Experimental results

Q: What formation enthalpy has been measured for Sb2O5?
A: -1007.5 kJ/mol.

Task: give the experimental result for SrBr2 (298 K).
Answer: formation enthalpy -716.4 kJ/mol

Task: give the experimental result for P4O10 (298.15 K).
Answer: formation enthalpy -3013 kJ/mol

Q: What formation enthalpy has been measured for CaF2?
A: -1210 kJ/mol.

Task: give the experimental result for Mn5Si3 (298 K).
Answer: formation enthalpy -200.9 kJ/mol

Q: What formation enthalpy has been measured for PbCl2 (Pnma, C23, 298.15 K)?
A: -359.4 kJ/mol.

Task: give the experimental result for BP.
Answer: formation enthalpy -101 kJ/mol

Q: What formation enthalpy has been measured for P (red, relative to white phosphorus, 298 K)?
A: -18 kJ/mol.

Q: What formation enthalpy has been measured for CaSO4(H2O)2 (298.15 K)?
A: -2021.1 kJ/mol.

Task: give the experimental result for RbMoF6.
Answer: formation enthalpy -2084 kJ/mol

Task: give the experimental result for LiAlH4 (298.15 K).
Answer: formation enthalpy -117 kJ/mol

Q: What formation enthalpy has been measured for ThSi (orthorhombic, 298 K)?
A: -128 kJ/mol.

Task: give the experimental result for PtO2 (298 K).
Answer: formation enthalpy -134 kJ/mol

Q: What formation enthalpy has been measured for As2O5(H2O)4 (298.15 K)?
A: -2104.6 kJ/mol.

Q: What formation enthalpy has been measured for KH2AsO4 (298 K)?
A: -1180.7 kJ/mol.

Task: give the experimental result for MoSi2 (298 K).
Answer: formation enthalpy -142 kJ/mol

Q: What formation enthalpy has been measured for CdSb?
A: -14.39 kJ/mol.

Task: give the experimental result for Ca3Fe2(SiO4)0.84(OH)8.64 (298 K).
Answer: formation enthalpy -4823 kJ/mol

Task: give the experimental result for Fe(OH)2 (298 K).
Answer: formation enthalpy -568 kJ/mol

Task: give the experimental result for TaN (298 K).
Answer: formation enthalpy -243.3 kJ/mol

Task: give the experimental result for NH4I (cubic, 298 K).
Answer: formation enthalpy -202 kJ/mol

Q: What formation enthalpy has been measured for HgBr2 (298 K)?
A: -169 kJ/mol.

Task: give the experimental result for H2MoO4(H2O) (yellow form, 298.15 K).
Answer: formation enthalpy -1360 kJ/mol

Q: What formation enthalpy has been measured for SrSO4 (precipitated, 298 K)?
A: -1449.8 kJ/mol.

Task: give the experimental result for Al(NO3)3(H2O)6 (298.15 K).
Answer: formation enthalpy -2850.5 kJ/mol

Q: What formation enthalpy has been measured for Mn3O4 (298 K)?
A: -1388.5 kJ/mol.

Task: give the experimental result for CsH.
Answer: formation enthalpy -56 kJ/mol

Task: give the experimental result for GaAs (298 K).
Answer: formation enthalpy -86.61 kJ/mol

Task: give the experimental result for Ca5(PO4)3(OH) (hydroxyapatite, 298 K).
Answer: formation enthalpy -6694.7 kJ/mol

Task: give the experimental result for ZnBr2 (I41/acd, 298 K).
Answer: formation enthalpy -329.7 kJ/mol

Q: What formation enthalpy has been measured for Fe2O3 (α, 298 K)?
A: -821.3 kJ/mol.

Q: What formation enthalpy has been measured for Sn (gray, 298 K)?
A: -2.1 kJ/mol.